Some typical values of the gap are 3.51 eV for Li₂Ga₂GeS₆ and 4.85 eV for Ga₂O₃ (β).